Experimental results

Experiment gives FeSi2 (β-lebanite, 298 K) a standard entropy of 13 cal/(mol K).